UCuSb2 by measurement -> Curie temperature 113 K
Fe0.9Al0.1BO3 by measurement -> Curie temperature 317 K